Measured properties

[experimental] Ge (amorphous, film, evaporated at room temperature): bulk plasmon energy = 16 eV
[experimental] K: bulk plasmon energy = 3.7 eV
[experimental] Al (approximate): bulk plasmon energy = 15 eV
[experimental] Ga: bulk plasmon energy = 14 eV
[experimental] Al: bulk plasmon energy = 15 eV
[experimental] TiSe2 (all 16 valence electrons, q perpendicular to c, in the basal plane): bulk plasmon energy = 21 eV
[experimental] Bi2Ru2O7 (pyrochlore, conduction-electron plasmon, approximate value): bulk plasmon energy = 1.5 eV